| Material | E_g (eV) |
|---|---|
| Tl2CdGeSe4 | 1.71 |
| TlPbI3 | 2.3 |